Values from experiment

formula, source, density [kg/m³]
"Ni (film, electrodeposited coating)", measured, 8907
WSi2, measured, 9870